What is the energy gap of SrLiAl₃N₄? It is 4.7 eV.

It takes about 2.5 eV to lift an electron across the energy gap of aluminium telluride.

Hafnium trialuminide (HfAl₃) is a metallic conductor, and has no energy gap.

Al₂La is a metal (Eg = 0 eV).

PuAl₂ has no energy gap: it is a metal.

Au₂Al has an energy gap of 0 eV. It is a metal.

For MoAl₃, the energy gap is zero.

Lithium strontium aluminum fluoride (LiSrAlF₆) (Eg = 10.4 eV) is an insulator.

UAl₂Si₂ is metallic, so its energy gap is 0 eV.

The valence and conduction bands of yttrium scandium aluminium garnet are separated by about 6.0 eV.